- Si2ON2 (amorphous, film): breakdown field (experimental) 11 MV/cm